Values from experiment

In the laboratory, Sb1.48Bi0.52Te3 (polycrystal, lattice part, p-type, 0.01 wt% Pb doped, sintered and pressed, 298 K) shows a thermal conductivity of 0.876 W/(m K).

In the laboratory, Sr (273 K) shows a thermal conductivity of 36.4 W/(m K).